Measured properties

Q: What heat capacity has been measured for SiO2 (quartz, 298 K)?
A: 44.59 J/(mol K).

Q: What heat capacity has been measured for Pt (fcc, 300 K)?
A: 26.22 J/(mol K).

Task: give the experimental result for MnF2 (P42/mnm, rutile, 298 K).
Answer: heat capacity 67.92 J/(mol K)

Task: give the experimental result for Cu0.9439Sn0.0561 (polycrystal, 10 wt% Sn).
Answer: heat capacity 25 J/(mol K)

Task: give the experimental result for CoTiO3 (298 K).
Answer: heat capacity 107.77 J/(mol K)

Q: What heat capacity has been measured for Ca12Al14O33 (mayenite, 298 K)?
A: 1084.8 J/(mol K).

Q: What heat capacity has been measured for LiBH4 (Pnma, orthorhombic, 298 K)?
A: 77.4 J/(mol K).

Q: What heat capacity has been measured for Pd (mean over temperature range, 291 to 373 K)?
A: 26.6 J/(mol K).

Task: give the experimental result for Ca (mean over range, 273 to 293 K).
Answer: heat capacity 24.36 J/(mol K)

Q: What heat capacity has been measured for Y?
A: 27.11 J/(mol K).

Task: give the experimental result for Cd.
Answer: heat capacity 26.9 J/(mol K)

Q: What heat capacity has been measured for GaSb (298.15 K)?
A: 48.5 J/(mol K).

Q: What heat capacity has been measured for Al (average value)?
A: 24.8 J/(mol K).

Task: give the experimental result for ZrF4 (C2/c, monoclinic, 298 K).
Answer: heat capacity 103.4 J/(mol K)

Task: give the experimental result for Ir (mean over 0 to 100 C, 273 to 373 K).
Answer: heat capacity 25.8 J/(mol K)

Task: give the experimental result for BeAl2O4 (298 K).
Answer: heat capacity 104.94 J/(mol K)

Task: give the experimental result for Pb (273 K).
Answer: heat capacity 26.1 J/(mol K)

Task: give the experimental result for Au (293 K).
Answer: heat capacity 25.4 J/(mol K)

Task: give the experimental result for Pd (293 K).
Answer: heat capacity 25.81 J/(mol K)

Task: give the experimental result for AsI3 (298 K).
Answer: heat capacity 105.8 J/(mol K)

Task: give the experimental result for Ag (normal conditions).
Answer: heat capacity 24.8 J/(mol K)

Task: give the experimental result for Nd (293 K).
Answer: heat capacity 27.17 J/(mol K)

Task: give the experimental result for CdCO3 (298 K).
Answer: heat capacity 82 J/(mol K)

Q: What heat capacity has been measured for SiO2 (quartz, mean over 0-100 C, 273 to 373 K)?
A: 47.1 J/(mol K).